Measured properties

Experiments find that RbCl (powder) has a unit cell of a = 6.59 Å.
Experiment gives ErH3 (hexagonal, metal-sublattice pseudo-cell, H/M 2.9-3.0) a unit cell of a = 3.62 Å.